{"formula": "Al2O3", "source": "measured", "Vickers hardness [GPa]": 23}
{"formula": "ZnSe (polycrystal)", "source": "measured", "Vickers hardness [GPa]": 1.1}